Laboratory data

| composition | melting point [°C], lab-measured |
|---|---|
| Pt0.875Rh0.125 | 1840 |
| PbWO4 (I41/a, scheelite, congruent) | 1120 |
| Zn(BrO3)2(H2O)6 (Pa-3) | 100 |
| PbF2 | 835 |
| Zr6Si5 | 2250 |
| Ba3MgTa2O9 (approximate) | 3000 |
| Cu (99.9% commercial copper) | 1080 |
| SiO2 (approximate) | 1700 |
| CeO2 (Fm-3m, C1) | 2600 |
| Al9Co2 (monoclinic m-Al9Co2, incongruent, peritectic temperature) | 974 |
| NiO | 1970 |
| TlHgCl3 | 224 |